Laboratory data

When CuCN (298.15 K) is measured, the formation enthalpy is 95.1 kJ/mol.
Researchers measured Tl6SCl4 (298 K) and found that its formation enthalpy is -928.1 kJ/mol.
Researchers measured CrSi2 (P6222, C40, 298 K) and found that its formation enthalpy is -100.4 kJ/mol.
When MnFe2O4 (298 K) is measured, the formation enthalpy is -1229 kJ/mol.
When PH4I (relative to white phosphorus, 298 K) is measured, the formation enthalpy is -70 kJ/mol.
When Sr3N2 (298 K) is measured, the formation enthalpy is -394 kJ/mol.
When InS (298 K) is measured, the formation enthalpy is -140.6 kJ/mol.
When Ca2MgSi2O7 (298 K) is measured, the formation enthalpy is -3875.2 kJ/mol.